Laboratory data

composition & method & resistivity [μΩ cm] \\
\hline
Tb (polycrystal, residual resistivity subtracted, 80 K) & experiment & 27 \\
W (78.2 K) & experiment & 0.573 \\
NbN (ε, hexagonal) & experiment & 60 \\
Dy (P63/mmc, hcp, 293 K) & experiment & 89 \\
Cu0.935Ni0.065 (formula converted from nominal weight percent) & experiment & 9.93 \\
Sb (printed as electrical conductivity, 293 K) & experiment & 38.6 \\
La (α, hexagonal, 293 K) & experiment & 57 \\
Th (polycrystal, 293 K) & experiment & 14.1 \\